Experiments find that Y (atomization enthalpy at 0 K, 0 K) has a cohesive energy of 424 kJ/mol.

Experiments find that Pt (enthalpy of atomisation at 298 K, from standard state, 298 K) has a cohesive energy of 565.7 kJ/mol.

Experiments find that Lu (standard enthalpy of atomisation) has a cohesive energy of 427.6 kJ/mol.

Experiments find that Mg (enthalpy of atomisation of the solid, not 0 K energy) has a cohesive energy of 148 kJ/mol.

Experiments find that P (heat of atomization) has a cohesive energy of 315 kJ/mol.

Experiment gives Rb (enthalpy of atomization at 298 K, 298 K) a cohesive energy of 80.88 kJ/mol.

Experiment gives Th (ccp, atomization enthalpy at 298.15 K, not 0 K, 298.15 K) a cohesive energy of 598 kJ/mol.

Experiments find that Ni (atomisation enthalpy at 298 K, 298 K) has a cohesive energy of 431 kJ/mol.

Experiments find that Ta (standard enthalpy of atomization at 298 K, 298 K) has a cohesive energy of 782 kJ/mol.

Experiments find that Pd (enthalpy of atomisation at 298 K, from standard state, 298 K) has a cohesive energy of 376.6 kJ/mol.

Experiment gives Pb (standard enthalpy of sublimation, not 0 K) a cohesive energy of 195 kJ/mol.

Experiment gives Sb (standard enthalpy of atomisation from the element's standard state, not 0 K energy) a cohesive energy of 265 kJ/mol.